- K4Sn2Se6 (triclinic): unit cell (measured) b = 7.61 Å
- TaC0.50 (P-3m1, α-Ta2C, C6, C-rich phase boundary): unit cell (measured) a = 3.11 Å, c = 4.95 Å
- MgF2 (P42/mnm, sellaite, rutile type): unit cell (measured) a = 4.61 Å, c = 3.06 Å
- NdNi4B (P6/mmm, 298 K): unit cell (measured) a = 5.05 Å
- LiAl5O8 (spinel): unit cell (measured) a = 7.91 Å
- Cu6Hg0.92GeS5.92 (cubic): unit cell (measured) a = 10 Å
- Mn3O4 (tetragonal spinel, face-centred cell, quenched from 1100-1200 C): unit cell (measured) a = 8.14 Å, c = 9.44 Å
- EuFeO3 (distorted perovskite): unit cell (measured) a = 5.37 Å, b = 5.61 Å, c = 7.69 Å
- Ni(OH)2 (P-3m1, CdI2 type (C6)): unit cell (measured) a = 3.11 Å, c = 4.61 Å
- YPtSb (F-43m, MgAgAs type): unit cell (measured) a = 6.54 Å
- USnRu (P-62m, Fe2P type): unit cell (measured) a = 7.37 Å, c = 3.96 Å
- CaSn (orthorhombic, CaSi type): unit cell (measured) a = 4.35 Å, b = 4.82 Å, c = 11.52 Å
- Mn3As (D0_d): unit cell (measured) c = 16.26 Å
- (UO2)Rb2P2O7: unit cell (measured) a = 12.5 Å, b = 12.79 Å, c = 5.78 Å
- KPbBP2O8 (tetragonal): unit cell (measured) a = 7.15 Å, c = 13.89 Å
- NaCa2Nb3O10 (P42/ncm, β): unit cell (measured) a = 5.47 Å, c = 29.01 Å